Measured properties

[experimental] CuAl2 (I4/mcm, at 580 nm, khatyrkite, R2 of polarised pair R1-R2, natural crystal with minor Zn): reflectance = 78.4 %
[experimental] CuCo2S4 (at 546 nm, carrollite): reflectance = 42.6 %
[experimental] Ir (polycrystal, at 600 nm, fcc, polished): reflectance = 70.5 %
[experimental] AgCuS (Cmcm, at 400 nm, stromeyerite, R1, polished section): reflectance = 32.9 %